By experiment, one obtains for PbSe (1e+18 carriers per cm³, for Gd) an activation energy of diffusion of 0.3 eV.
By experiment, one obtains for Al (grain bulk, electromigration context, for Al) an activation energy of diffusion of 1.4 eV.